Laboratory data

| composition | bond length [Å], experimental |
|---|---|
| Th(NO3)4(H2O)5 (water H2O(1), both H equivalent, for O-H) | 0.953 |
| Ce (fcc, for Ce-Ce) | 3.66 |